Measured properties

Q: What magnetic order has been measured for La0.64Ca0.36MnO3 (polycrystal)?
A: ferromagnetic.

Q: What magnetic order has been measured for Mn2Au (collinear)?
A: antiferromagnetic.

Task: give the experimental result for Cr0.94Fe0.055Mn0.005.
Answer: magnetic order antiferromagnetic

Task: give the experimental result for CrSb2.
Answer: magnetic order antiferromagnetic

Task: give the experimental result for K2IrCl6 (type III).
Answer: magnetic order antiferromagnetic

Task: give the experimental result for BiFeO3 (R3c, rhombohedrally distorted perovskite, G-type with long-period spiral, weak ferromagnetism from canting).
Answer: magnetic order antiferromagnetic

Q: What magnetic order has been measured for SmNi2As2?
A: ferromagnetic.

Task: give the experimental result for Sc2FeRu3Rh2B2.
Answer: magnetic order antiferromagnetic